compound, source, hole mass [m_e]
"Bi2Te3 (band curvature mass, one valley, transverse, 298 K)", measured, 0.045
"CuGaS2 (I-42d, chalcopyrite)", measured, 0.69
"GaP (F-43m, zincblende, averaged over directions, light holes)", measured, 0.17
ZnSe (light holes), measured, 0.145
CuInSe2 (light holes), measured, 0.092
"Si (Fd-3m, diamond, conductivity, 300 K)", measured, 0.386
AgBr (weighted average), measured, 1.11
"PbTe (band curvature mass, multivalley, transverse, 298 K)", measured, 0.02
"C (Fd-3m, diamond, heavy holes, 300 K)", measured, 1.1
"Bi2Se3 (1e+19 carriers per cm³, density-of-states, p-type, approximate)", measured, 0.25
PtSb2, measured, 0.2
"GaSb (heavy holes, 300 K)", measured, 0.33
GaAs (used as density-of-states mass), measured, 0.48
"Si (approximate, averaged over anisotropy, light holes)", measured, 0.16
GaAs, measured, 0.4
"CdSe (P63mc, wurtzite, lower Γ7 valence band, not the topmost, in the basal plane)", measured, 0.9
InAs (split-off), measured, 0.16
ZnSe (average weighted mass), measured, 0.57
"CdSb (Pbca, orthorhombic)", measured, 1.07
"Ge (approximate, light holes)", measured, 0.04
"InP (F-43m, zincblende, averaged over directions, light holes)", measured, 0.11
"CdS (P63mc, wurtzite, longitudinal)", measured, 5
"Sn (Fd-3m, α (grey tin, diamond structure), Γ8 valence band)", measured, 0.195
PbS (average weighted mass), measured, 0.25